Reported measurements

In the laboratory, SiO2 (amorphous, 293 to 973 K) shows a linear thermal expansion coefficient of 0.52 10⁻⁶/K.